compound & method & bulk plasmon energy [eV] \\
\hline
SN (polymeric (SN)x, low-energy plasmon, broad peak, along perpendicular to b) & experiment & 1.5 \\
Ti0.92Mo0.08 (Im-3m, β (bcc)) & experiment & 18 \\
TiSi2 (film, main loss peak position at 2 keV primary energy) & experiment & 19 \\
SiC (6H) & experiment & 22 \\
Li2CO3 & experiment & 24 \\
Zn & experiment & 17 \\
As (amorphous) & experiment & 18 \\
Rb & experiment & 3.4 \\